Laboratory data

compound, source, magnetic order
"Fe0.6Al0.4 (disordered bcc, disordered by mechanical milling or deformation)", experimental, ferromagnetic
Rh20Mn80 (film), experimental, antiferromagnetic
"YMnO3 (Pnma, orthorhombic)", experimental, antiferromagnetic
"MnFeP0.5As0.4Si0.1 (P-62m, polycrystal, Fe2P type)", experimental, ferromagnetic
"NdFe2Si2 (I4/mmm, CeAl2Si2 type)", experimental, antiferromagnetic
"CrI3 (rhombohedral, bulk)", experimental, ferromagnetic
U2Os3Al9 (Y2Co3Ga9 type), experimental, antiferromagnetic
La0.92Ca0.08MnO3 (A-type), experimental, antiferromagnetic
La0.625Ca0.375MnO3, experimental, ferromagnetic
K2FeF4 (two-dimensional), experimental, antiferromagnetic
"Zn0.80Fe0.20O (P63mc, film, wurtzite, observed at room temperature, sputtered on Al2O3 (0001), 298 K)", experimental, ferromagnetic
YbMnO3 (hexagonal), experimental, antiferromagnetic
"LaMnO3 (orthorhombic distorted perovskite, ferromagnetic in-plane)", experimental, antiferromagnetic
GdAg (crystalline phase), experimental, antiferromagnetic
"FeOOH (α, goethite, with weak ferromagnetism)", experimental, antiferromagnetic
BaFe12O19 (M type), experimental, ferrimagnetic
Tl2CuF4, experimental, ferromagnetic
Ni52.1Mn27.3Ga20.6 (2M martensite), experimental, ferromagnetic
NiFe2O4 (spinel), experimental, ferrimagnetic
Nd0.67Ba0.33Mn0.98Fe0.02O3 (polycrystal), experimental, ferromagnetic
"LaTiO3 (perovskite, GdFeO3-type distortion, canted)", experimental, antiferromagnetic
NdCr2Al20, experimental, ferromagnetic
Eu (simple helical), experimental, antiferromagnetic
TbPO4 (zircon type), experimental, antiferromagnetic